composition	reflectance (lab-measured) [%]
As (at 1000 nm, native arsenic, mean over natural sample, unpolarised light)	47.4
Ag3Mn2Pb4Sb7As4S24 (P21/c, at 548.3 nm, oyonite, Rmax, polarized, in air)	38.9
Ta (at 413 nm)	42.5
Si (at 500 nm, 298 K)	36
Rh (at 500 nm)	76
Be3Al2Si6O18 (at 22000 nm, beryl, natural crystal, South West Africa, in the basal plane)	35.6
CaTiO3 (Pnma, at 589 nm, perovskite, natural mineral)	16.3
C (P63/mmc, at 450 nm, graphite, in the basal plane)	19
Cu8Bi12S22 (C2/m, at 400 nm, hodrushite, R1, polished section)	36.2
NiS (at 400 nm, millerite, R1 of anisotropic pair R1-R2, polarised)	26.7
Co3Se4 (Fd-3m, at 580 nm, bornhardtite)	49.2
TiN0.8C0.2 (at 650 nm)	58
Al (film, at 1500 nm, freshly evaporated mirror coating)	96.8
AgCN (at 33000 nm, residual-ray band)	7
Ir (at 2000 nm)	87
Cu2O (at 600 nm, cuprite)	24
Ag0.75Al0.25 (film, at 490 nm, β, 298 K)	61
Pb (at 589 nm, derived from measured n and k)	62
W (at 12400 nm)	98.3
Pb14Ag5Sb21S48 (P21/c, at 640 nm, fizélyite, R1, lower of two polarised reflectances)	35.6
Bi (at 11000 nm, cast)	83.2
Sb (at 10000 nm)	72
AgBi3S5 (C2/m, at 400 nm, pavonite, R2, higher of two polarised values)	50.7
Ag (at 251 nm, freshly prepared polished mirror)	34.1